Laboratory data

- LaMnO3 (long bonds of Jahn-Teller distorted octahedron, approximate, for Mn-O): bond length (measured) 2.2 Å
- La (Im-3m, γ, high-temperature phase, above 1134 K, for La-La): bond length (measured) 3.7 Å
- Mg4.95Fe0.05(SiO4)2F1.3(OH)0.7 (P21/c, chondrodite, mean over SiO4 tetrahedron, for Si-O): bond length (measured) 1.6 Å
- MgSiO3 (clinoenstatite, mean, bridging O (Si-O-Si), for Si-O): bond length (measured) 1.6 Å
- RuTe2 (pyrite, for Ru-Te): bond length (measured) 2.7 Å
- Ca3(PO4)2 (β, grand mean over phosphate tetrahedra, for P-O): bond length (measured) 1.5 Å
- HoCo2Si2 (I4/mmm, ThCr2Si2 type, for Co-Si): bond length (measured) 2.3 Å
- Zn0.3Sn0.7O2 (amorphous, film, for Sn-O): bond length (measured) 2.1 Å
- Tc8Br13(H2O)2 (P21/c, terminal Br, for Tc-Br): bond length (measured) 2.5 Å
- Mg(H2PO2)2(H2O)6 (for P-O): bond length (measured) 1.5 Å
- Sr (Fm-3m, fcc, for Sr-Sr): bond length (measured) 4.3 Å
- Tl2Ba2CuO6 (between adjacent Tl-O sheets, average structure, for Tl-O): bond length (measured) 2 Å
- Rb2Sb8S14(H2O)2 (for S-S): bond length (measured) 2.1 Å
- Y2BaCuO5 (two shortest bonds of distorted CuO5 pyramid, for Cu-O): bond length (measured) 2 Å
- MnSO4(H2O) (C2/c, monoclinic, kieserite type, Mn-O of water molecule, for Mn-O): bond length (measured) 2.2 Å